Measured properties

CaSiO3 (parawollastonite) was studied experimentally, and its unit cell equals a = 15.33 Å, b = 7.28 Å, c = 7.07 Å. As measured, Cu3Sn (D0_a) is found to have a unit cell of b = 4.32 Å. As measured, Te (hexagonal, A8, 298 K) is found to have a unit cell of a = 4.457 Å, c = 5.929 Å. As measured, BiSe (298 K) is found to have a unit cell of a = 5.99 Å. As measured, Ca2SiO4(Ca3(PO4)2)0.05 is found to have a unit cell of a = 6.767 Å, b = 5.519 Å, c = 9.303 Å. KBrO3 (R3m, G0_7 type) was studied experimentally, and its unit cell equals a = 6.02 Å, c = 8.16 Å. As measured, MgAl0.2Mn1.8O4 (powder, tetragonal spinel, face-centred pseudocell a' = a(tetragonal) x sqrt2) is found to have a unit cell of a = 8.13 Å. KAlGe3O8 (I4/m, powder, hollandite) was studied experimentally, and its unit cell equals a = 9.72 Å, c = 2.86 Å. ThB6 (cubic) was studied experimentally, and its unit cell equals a = 4.1 Å. As measured, Mo2C (α, orthorhombic) is found to have a unit cell of c = 5.206 Å. As measured, Tl (α, 298 K) is found to have a unit cell of a = 3.456 Å, c = 5.526 Å. Cs0.35V3O7 (P63/m, hexagonal, sub-cell, c/5) was studied experimentally, and its unit cell equals c = 3.605 Å. As measured, Ta5Si3 (I4/mcm, β, W5Si3 type) is found to have a unit cell of a = 9.88 Å, c = 5.06 Å. As measured, Cu5Si (tetragonal) is found to have a unit cell of a = 8.815 Å, c = 7.903 Å. Ba2TbBi0.5Sb0.5O6 (polycrystal, cubic double perovskite) was studied experimentally, and its unit cell equals a = 8.451 Å. As measured, Co (Fm-3m, fcc (β-Co), phase stable above 417 °C, 293 K) is found to have a unit cell of a = 3.55 Å. Na2BaSnS4 (tetragonal) was studied experimentally, and its unit cell equals a = 10.103 Å, c = 8.005 Å. KAlSiO4 (kaliophilite) was studied experimentally, and its unit cell equals a = 26.9 Å, c = 8.5 Å. K2Mo3O10 was studied experimentally, and its unit cell equals a = 13.95 Å. As measured, Al3Sc (Pm-3m, L1_2) is found to have a unit cell of a = 4.104 Å. As measured, Cu5Sn (bcc-type, more or less ordered) is found to have a unit cell of a = 2.97 Å. Nb0.222U0.778 (Im-3m, A2) was studied experimentally, and its unit cell equals a = 3.45 Å. SiO2 (α-quartz, 298 K) was studied experimentally, and its unit cell equals a = 4.912 Å, c = 5.404 Å. KH2AsO4 (298 K) was studied experimentally, and its unit cell equals c = 7.16 Å. Sr2ZnGe2OS6 (tetragonal) was studied experimentally, and its unit cell equals c = 6.181 Å. Er3Fe5O12 (Ia-3d, garnet, 298 K) was studied experimentally, and its unit cell equals a = 12.347 Å. BN (hexagonal (B12)) was studied experimentally, and its unit cell equals a = 2.51 Å, c = 6.7 Å. As measured, (La0.20Sm0.20Dy0.21Er0.20Nd0.19)2O3 (P63/mmc, polycrystal, H-type hexagonal, 2475 K) is found to have a unit cell of a = 3.898 Å, c = 6.216 Å. La0.6Sr0.4MnO3 (R-3c, powder, rhombohedral perovskite) was studied experimentally, and its unit cell equals a = 5.486 Å, c = 13.356 Å. As measured, LaAgMg (P-62m, ZrNiAl type) is found to have a unit cell of c = 4.37 Å. As measured, Al2O3 (sapphire) is found to have a unit cell of a = 4.759 Å. BaCoF4 was studied experimentally, and its unit cell equals a = 4.21 Å, b = 14.628 Å, c = 5.852 Å.